Silver gallium disulfide (AgGaS2) is a semiconductor whose band gap is around 2.7 eV. AgCd2GaSe4 has a 1.7 eV band gap.